Values from experiment

CrI3 (trigonal) by measurement -> formation enthalpy -205 kJ/mol
SrO2 (298 K) by measurement -> formation enthalpy -640 kJ/mol
Cr2O3 (298 K) by measurement -> formation enthalpy -1125.5 kJ/mol
Ir2S3 (298.15 K) by measurement -> formation enthalpy -210 kJ/mol
Bi2Se3 (298 K) by measurement -> formation enthalpy -149.8 kJ/mol
AuCu3 (Pm-3m, L12) by measurement -> formation enthalpy -26.8 kJ/mol
MnTiO3 (298 K) by measurement -> formation enthalpy -1358.5 kJ/mol
LiAlSi2O6 (β-spodumene, 298.15 K) by measurement -> formation enthalpy -3025.3 kJ/mol
LaCl3 (298 K) by measurement -> formation enthalpy -1100 kJ/mol
Ca(OH)2 (298 K) by measurement -> formation enthalpy -985.2 kJ/mol
ThOI2 (298 K) by measurement -> formation enthalpy -990.35 kJ/mol
SrO2 (298 K) by measurement -> formation enthalpy -631.4 kJ/mol
Na2Se2O7 (from enthalpy of dissolution in water, 298.15 K) by measurement -> formation enthalpy -1319.2 kJ/mol
RbH (Fm-3m, rock salt, 298 K) by measurement -> formation enthalpy -55 kJ/mol
FeS (P-62c, troilite, 298 K) by measurement -> formation enthalpy -100 kJ/mol
NiAl (Pm-3m) by measurement -> formation enthalpy -118.4 kJ/mol